Laboratory data

SrS (Fm-3m, halite) by measurement -> density 3.6 g/cm³
ZnSe (300 K) by measurement -> density 5.3 g/cm³